Reported measurements

compound	standard entropy (lab-measured) [J/(mol K)]
Rb2CO3 (monoclinic, 298 K)	172
TiB (298 K)	24
BaI2 (298.15 K)	171
Nb2C (298 K)	64
VF3 (rhombohedral, 298 K)	97
VCl3 (hexagonal, 298 K)	131
KIO4 (298 K)	176
Tl (298 K)	64